{"formula": "Pb(Fe0.5Nb0.5)O3 (perovskite)", "source": "measured", "unit cell": "a = 4.02 Å"}
{"formula": "Co2Ge3Te3 (cubic)", "source": "measured", "unit cell": "a = 8.71 Å"}